| formula | Schottky defect formation energy [kJ/mol], measured |
|---|---|
| NaCl (from intrinsic and extrinsic slopes) | 227 |